WO3 (triclinic) | measured | density 7.27 g/cm³
Sb2O3 (valentinite) | measured | density 5.67 g/cm³
Hf2AlC (P63/mmc, theoretical density from lattice parameters) | measured | density 9.94 g/cm³
Cs (at STP) | measured | density 1.9 g/cm³